The bandgap is 0.9 eV for KSb, 1.7 eV for antimony sulfide, 1.72 eV for silver antimony disulfide (AgSbS2) and 0 eV for LaOs4Sb12.